compound & method & heat capacity [J/(mol K)] \\
\hline
CaCO3 (293 K) & experiment & 81 \\
Sc (273 K) & experiment & 25 \\
KCl (Fm-3m) & experiment & 52 \\
Sc2O3 (300 K) & experiment & 95 \\
NiTe1.5 (298.15 K) & experiment & 64 \\